## BaCl2(H2O) (powder, 273 to 293 K)
Experimental results
heat capacity: 117.2 J/(mol K)

## S (rhombic, room temperature or 0-100 C mean)
Experimental results
heat capacity: 23.6 J/(mol K)

## H3PO4 (298 K)
Experimental results
heat capacity: 106.23 J/(mol K)

## Si3N4 (ceramic, engine ceramic)
Experimental results
heat capacity: 93.8 J/(mol K)

## Al2O3 (R-3c, α, sapphire, 291 K)
Experimental results
heat capacity: 77.5 J/(mol K)

## Rb (298.15 K)
Experimental results
heat capacity: 30.88 J/(mol K)

## Mg (mean over 0-100 C, 273 to 373 K)
Experimental results
heat capacity: 25.23 J/(mol K)

## Pb (293 K)
Experimental results
heat capacity: 27.8 J/(mol K)

## Al
Experimental results
heat capacity: 24.63 J/(mol K)

## WSi2 (298.15 K)
Experimental results
heat capacity: 64.27 J/(mol K)

## LiNbO3
Experimental results
heat capacity: 88.5 J/(mol K)

## Cu0.706Zn0.294 (293 K)
Experimental results
heat capacity: 24.7 J/(mol K)

## Cd (298.15 K)
Experimental results
heat capacity: 26.32 J/(mol K)

## UO2F2 (298.15 K)
Experimental results
heat capacity: 103.22 J/(mol K)

## Si3N4 (α)
Experimental results
heat capacity: 98 J/(mol K)

## Sn (298 K)
Experimental results
heat capacity: 27.8 J/(mol K)

## KNO3 (298 K)
Experimental results
heat capacity: 96.27 J/(mol K)

## Al2O3 (298 K)
Experimental results
heat capacity: 77 J/(mol K)

## Cr0.95V0.05 (Im-3m, bcc, 293 K)
Experimental results
heat capacity: 23.3 J/(mol K)

## Na3VO4
Experimental results
heat capacity: 165 J/(mol K)

## MgCl2 (298 K)
Experimental results
heat capacity: 71.38 J/(mol K)

## BeAl2O4 (300 K)
Experimental results
heat capacity: 105.9 J/(mol K)

## Al2O3 (291 K)
Experimental results
heat capacity: 81 J/(mol K)

## Sn (Fd-3m, grey tin, 273 to 293 K)
Experimental results
heat capacity: 24.6 J/(mol K)

## Pt0.826Rh0.174
Experimental results
heat capacity: 26.24 J/(mol K)

## La
Experimental results
heat capacity: 27.8 J/(mol K)

## AlN (276 K)
Experimental results
heat capacity: 27.4 J/(mol K)

## LiYF4 (tetragonal, Nd-doped)
Experimental results
heat capacity: 136 J/(mol K)

## CaF2 (fluorspar, 303 K)
Experimental results
heat capacity: 68.7 J/(mol K)

## Cu3Al (298 K)
Experimental results
heat capacity: 96.4 J/(mol K)

## Ag (298 K)
Experimental results
heat capacity: 25.3 J/(mol K)

## NH4Cr(SO4)2(H2O)12 (298 K)
Experimental results
heat capacity: 705.2 J/(mol K)